Measured properties

[experimental] Mn (Fm-3m, γ, fcc (A1), for Mn-Mn, 1368 K): bond length = 2.731 Å
[experimental] YMnO3 (hexagonal, apical Mn-O1, for Mn-O, 298 K): bond length = 1.869 Å
[experimental] AgAuTe4 (sylvanite, shortest of three Ag-Te pairs in distorted octahedron, for Ag-Te): bond length = 2.74 Å
[experimental] YbC2 (for C-C): bond length = 1.287 Å
[experimental] AuSn (P63/mmc, NiAs type, for Au-Sn): bond length = 2.84 Å
[experimental] Cs2Pt (P63/mmc, Ni2In type, three nearest Cs, for Cs-Pt): bond length = 3.28 Å
[experimental] TaS3 (P21/m, monoclinic, Ta I-S(3), triangular base, for Ta-S): bond length = 2.509 Å
[experimental] ZnCl2(NH3)2 (Imma, orthorhombic, for Zn-Cl): bond length = 2.273 Å
[experimental] Li2O (Fm-3m, antifluorite, for Li-O): bond length = 2.004 Å
[experimental] PtO2 (rutile type, the four equal bonds of the octahedron, for Pt-O): bond length = 2.003 Å
[experimental] CeN (for Ce-N): bond length = 2.5 Å
[experimental] Ni2P2O7 (P21/c, α, mean over six-coordinated metal site, for Ni-O, 298 K): bond length = 2.08 Å
[experimental] EuOBr (to four Br in same layer, for Eu-Br): bond length = 3.19 Å
[experimental] BaSnO3 (perovskite, for Ba-O): bond length = 2.89 Å
[experimental] Si (Fd-3m, diamond, for Si-Si, 300 K): bond length = 2.3516 Å
[experimental] SiO2 (quartz, shorter of two Si-O bonds, for Si-O): bond length = 1.597 Å